Reported measurements

Pr (adiabatic, 293 K) | experimental | bulk modulus 29 GPa
Pb (fcc, 293 K) | experimental | bulk modulus 42 GPa
Mg2SiO4 (olivine, Voigt-Reuss-Hill average) | experimental | bulk modulus 130 GPa
Ge (Fd-3m, diamond, isothermal) | experimental | bulk modulus 80 GPa
GaP (cubic) | experimental | bulk modulus 89 GPa
Pd (Fm-3m, fcc, adiabatic, approximate) | experimental | bulk modulus 189 GPa
Si (Fd-3m, diamond structure) | experimental | bulk modulus 102 GPa
CoSb3 (Im-3, skutterudite) | experimental | bulk modulus 93 GPa
SnO2 (P42/mnm, rutile, isothermal, Hill average from single-crystal constants, 298 K) | experimental | bulk modulus 212 GPa
TeO2 (tetragonal, adiabatic, Hill average from single-crystal constants, 293 K) | experimental | bulk modulus 45 GPa
Ca3Al2(SiO4)3 (Ia-3d, grossular garnet, adiabatic, 298 K) | experimental | bulk modulus 168 GPa
Pb (approximate value) | experimental | bulk modulus 44 GPa
Na3KAl4Si4O16 (nepheline, adiabatic, 298 K) | experimental | bulk modulus 49 GPa
Ta (Im-3m, bcc, isothermal, Birch-Murnaghan fit) | experimental | bulk modulus 194 GPa
Na | experimental | bulk modulus 7 GPa
Au (Fm-3m, fcc, adiabatic, 4 K) | experimental | bulk modulus 180 GPa
SiO2 (amorphous, fused silica, adiabatic, 298 K) | experimental | bulk modulus 37 GPa
Mg0.75Fe0.36Al1.90O4 (pleonaste, spinel, adiabatic, 298 K) | experimental | bulk modulus 199 GPa
Xe (P63/mmc, hcp, high-pressure phase) | experimental | bulk modulus 4.3 GPa
Rh (Fm-3m, fcc) | experimental | bulk modulus 270 GPa
Ti (P63/mmc, hcp, self-consistent average of single-crystal elastic constants, 298 K) | experimental | bulk modulus 107 GPa
AgCl | experimental | bulk modulus 44 GPa
KI | experimental | bulk modulus 12 GPa
Ti (polycrystal, hcp) | experimental | bulk modulus 107 GPa